Values from experiment

In the laboratory, TiO2 (film, mixed rutile and anatase, 400 nm film on Si, substrate-corrected, annealed 500 C with one-step ramp) shows a Vickers hardness of 14.74 GPa.

In the laboratory, Mg2Si shows a Vickers hardness of 4.38 GPa.

In the laboratory, Fe shows a Vickers hardness of 0.45 GPa.

In the laboratory, Sn3N4 (Fd-3m, γ, spinel) shows a Vickers hardness of 11 GPa.

According to lab measurements, ZrSi2 has a Vickers hardness of 9.42 GPa.

According to lab measurements, MgAl2O4 (Fd-3m, ceramic, spinel) has a Vickers hardness of 15.2 GPa.

In the laboratory, CaZrTi2O7 (ceramic, zirconolite, 98% dense) shows a Vickers hardness of 9.83 GPa.

In the laboratory, Ti3AlC2 (polycrystal, 312 MAX phase, 300 N load, 25 um grains) shows a Vickers hardness of 3.5 GPa.

In the laboratory, C (polycrystal, diamond, CVD, high optical quality) shows a Vickers hardness of 81 GPa.

In the laboratory, Fe2.5Co71.5Mn3Si8B15 (amorphous) shows a Vickers hardness of 8.8 GPa.

According to lab measurements, TiC (50 g load) has a Vickers hardness of 30 GPa.

According to lab measurements, B4C has a Vickers hardness of 39.2 GPa.

In the laboratory, Al6Si2O13 (ceramic, mullite, as received, load 0.98 N) shows a Vickers hardness of 13.1 GPa.

According to lab measurements, Ta (arc-melted ingot, as cast, 1073 K) has a Vickers hardness of 0.36 GPa.

According to lab measurements, SiO2 ((011) face, quartz, 298 K) has a Vickers hardness of 12 GPa.

In the laboratory, Si3N4 (ceramic, ceramic grade optimized for strength) shows a Vickers hardness of 15.6 GPa.

In the laboratory, B4.55C (polycrystal, rhombohedral, load 100 gf, dwell 15 s) shows a Vickers hardness of 37 GPa.

According to lab measurements, Al2O3 (sapphire, synthetic sapphire, in the basal plane) has a Vickers hardness of 15.6 GPa.

According to lab measurements, SiC (ceramic, hot pressed 2100 C with 1.25 wt% AlN additive, mostly 6H) has a Vickers hardness of 22.7 GPa.

In the laboratory, MgO (ceramic) shows a Vickers hardness of 7 GPa.

In the laboratory, WB4 (approximate, loads above 3 N) shows a Vickers hardness of 30 GPa.

In the laboratory, Al2O3 (ceramic, 99.7% sintered alumina, approximate value) shows a Vickers hardness of 12 GPa.

In the laboratory, Si3N4 (ceramic, hot-pressed) shows a Vickers hardness of 18.9 GPa.

In the laboratory, Bi0.5Sb1.5Te3 (polycrystal, p-type, melt-spun and spark plasma sintered) shows a Vickers hardness of 0.4 GPa.

According to lab measurements, C (Fd-3m, diamond) has a Vickers hardness of 80 GPa.

In the laboratory, Si3N4 (ceramic, sintered body) shows a Vickers hardness of 16 GPa.

According to lab measurements, GaAs has a Vickers hardness of 6.9 GPa.

According to lab measurements, ZrO2 has a Vickers hardness of 11.7 GPa.

In the laboratory, Co75Si15B10 (amorphous) shows a Vickers hardness of 8.912 GPa.

In the laboratory, Sm shows a Vickers hardness of 0.412 GPa.

According to lab measurements, Si3N4 (ceramic, commercial sintered grade AS800, 298 K) has a Vickers hardness of 13.6 GPa.

In the laboratory, Ir (99.93% pure, vacuum annealed 1.5 h at 2273 K, 1273 K) shows a Vickers hardness of 0.95 GPa.